In the laboratory, MgAl2O4 (Fd-3m, ceramic, spinel, hot-pressed, fine-grained (2 to 15 microns), maximum value) shows a Young's modulus of 241 GPa.
According to lab measurements, La (α, 298 K) has a Young's modulus of 37 GPa.
According to lab measurements, Fe (commercial purity, ingot iron, 298 K) has a Young's modulus of 205 GPa.
In the laboratory, Fe (bcc, 298 K) shows a Young's modulus of 200 GPa.
According to lab measurements, Si3N4 (ceramic, bearing ball material) has a Young's modulus of 314 GPa.
According to lab measurements, Zn (isotropic) has a Young's modulus of 108 GPa.
According to lab measurements, Ag (minimum over crystal directions) has a Young's modulus of 43 GPa.
In the laboratory, Sb (wire or whisker, 298 K) shows a Young's modulus of 68 GPa.
According to lab measurements, Au (293 K) has a Young's modulus of 78 GPa.
In the laboratory, TiC (cubic) shows a Young's modulus of 460 GPa.
According to lab measurements, Rh (99% purity, 773 K) has a Young's modulus of 336 GPa.
In the laboratory, C (graphite, whisker, along whisker axis) shows a Young's modulus of 998 GPa.